Laboratory data

| composition | hole mass [m_e], measured |
|---|---|
| InAs (F-43m, zincblende, along [100]) | 0.35 |
| CoSb3 (1.4e+18 carriers per cm³, cyclotron mass, p-type) | 0.11 |
| PbTe (band edge, longitudinal, 4 K) | 0.31 |
| ZnTe (zincblende and wurtzite not distinguished, 300 K) | 0.6 |
| GaAs (light holes) | 0.085 |
| GaAs (F-43m, zincblende, parallel to [100], heavy holes, 10 K) | 0.34 |
| PbTe (low temperature, transverse) | 0.022 |
| InSb (F-43m, zincblende, averaged, light holes) | 0.016 |
| CdS (along c) | 5 |
| GaAs (heavy holes) | 0.46 |
| Cd3As2 (α) | 0.12 |
| CuI (heavy holes) | 1.4 |
| GaSb (F-43m, zincblende, heavy holes) | 0.25 |
| GaP (F-43m, zincblende, light holes) | 0.2 |
| Si (heavy holes) | 0.48 |
| CdS (P63mc, wurtzite, top valence band, in the basal plane) | 0.7 |
| In0.53Ga0.47As (F-43m, zincblende, light holes) | 0.05 |
| ZnO (P63mc, wurtzite, polaron mass, in the basal plane, 1.6 K) | 0.59 |
| GaSb (mean value) | 0.5 |
| GaSb (F-43m, zincblende, 298 K) | 0.44 |
| GaN (hexagonal) | 0.96 |
| CdS (A valence band, along c, 298 K) | 5 |
| HgI2 (in the basal plane, 1.2 K) | 1.03 |
| GaP (F-43m, zincblende, along [100], light holes, 300 K) | 0.17 |